Values from experiment

formula	density (experimental) [g/cm³]
SiO2 (cristobalite, 298 K)	2.33
DyBr3 (R-3, FeCl3 type)	4.78
CaTiO3	3.94
SrCO3 (strontianite, mineral specific gravity)	3.7
CuAlGeSe4 (tetragonal, calculated from lattice parameters)	4.76
Cd2Nb2O7 (cubic)	6.2
Zn (commercially pure, 298 K)	7.14
Mg3Si4O10(OH)2 (talc, printed as specific gravity)	2.8
Mg4(CO3)3(OH)2(H2O)3 (hydromagnesite)	2.16
Al2O3 (continuous fibre)	3.95
Al (film, evaporated)	2.7
K2CuCl4(H2O)2 (mitscherlichite, specific gravity of mineral)	2.42
Al (99.996% purity, 293 K)	2.698
InAs (300 K)	5.667
Si3N4 (α, 300 K)	3.2
SiO2 (quartz, rock crystal)	2.65
Ca3Si6O15(H2O)7 (P1, nekoite, calculated from X-ray cell)	2.21
SrAl3(AsO4)(SO4)(OH)6 (R-3m, kemmlitzite, from X-ray cell)	3.57
Ba (bcc, 293 K)	3.65
USiO4 (I41/amd, coffinite (zircon type), 298 K)	7.155
Rh50Al43Cu7 (Pm-3m, CsCl-type B2)	8.5
CaTiO3 (perovskite)	3.98
NaCaB5O6(OH)6(H2O)5 (ulexite, specific gravity of mineral)	2
Pb0.9895Tl0.0105 (77 K)	11.551